Reported measurements

formula & method & linear thermal expansion coefficient [10⁻⁶/K] \\
\hline
YBa2Cu4O8 (polycrystal, average, no preferred orientation, 293 K) & experiment & 11 \\
Dy2(Pt(CN)4)3(H2O)21 (along c, 295 K) & experiment & 140 \\
Zn (273 to 373 K) & experiment & 26.2 \\
MgTiO3 (R-3, geikielite, 25 C value of fit over 23-1212 C, along c, 298 K) & experiment & 12 \\
HfC (298 to 2773 K) & experiment & 8.8 \\
Zn (P63/mmc, polycrystal, hcp, 293 to 573 K) & experiment & 34 \\
Al2SiO5 (sillimanite) & experiment & 4.6 \\
Th (fcc) & experiment & 11.2 \\
SiC (P63mc, 6H) & experiment & 4.2 \\
Zn (polycrystal, random orientation, 273 to 373 K) & experiment & 30 \\
KCl (300 K) & experiment & 37 \\
SrB2Si2O8 (powder, pekovite, along a, 303 K) & experiment & 6.5 \\